Researchers measured NiO (for Co, 1273 to 1673 K) and found that its diffusion prefactor D0 is 0.0018 cm²/s.
When NiO (Fm-3m, rock-salt, in CO2, for Ni, 1453 to 2033 K) is measured, the diffusion prefactor D0 is 0.021 cm²/s.
Researchers measured Co (dilute solution, for Ni, 1043 to 1323 K) and found that its diffusion prefactor D0 is 0.34 cm²/s.
Researchers measured Ti0.976Fe0.024 (for Fe, 1273 to 1573 K) and found that its diffusion prefactor D0 is 0.15 cm²/s.
When Pd0.9Rh0.1 (foil prehistory unknown, for H) is measured, the diffusion prefactor D0 is 0.01 cm²/s.
Researchers measured Fe (bcc, for C) and found that its diffusion prefactor D0 is 0.008 cm²/s.
Researchers measured PbSe (1e+18 carriers per cm³, for Pb) and found that its diffusion prefactor D0 is 4.98e-06 cm²/s.
When Pu (β, for Pu, 408 to 454 K) is measured, the diffusion prefactor D0 is 0.017 cm²/s.
When Fe (α, bcc, for C, 473 to 1073 K) is measured, the diffusion prefactor D0 is 0.04 cm²/s.
Researchers measured Mg (hcp, for Mg) and found that its diffusion prefactor D0 is 1.2 cm²/s.
When Mo0.02U0.98 (γ, chemical interdiffusion, for Mo) is measured, the diffusion prefactor D0 is 2.2 cm²/s.
Researchers measured Nb (dilute alpha-phase solution, for H) and found that its diffusion prefactor D0 is 0.00054 cm²/s.